Reported measurements

Task: give the experimental result for FeSi2 (tetragonal).
Answer: density 4.79 g/cm³

Task: give the experimental result for Ca3Fe2(SiO4)3 (andradite).
Answer: density 3.836 g/cm³

Task: give the experimental result for KF(H2O)4.
Answer: density 1.45 g/cm³

Q: What density has been measured for ZrH2 (tetragonal, 298 K)?
A: 5.62 g/cm³.